Experimental results

PbNb2O6 (orthorhombic (mm2)) | lab-measured | piezoelectric coefficient d15 180 pC/N
LiNbO3 | lab-measured | piezoelectric coefficient d15 70.4 pC/N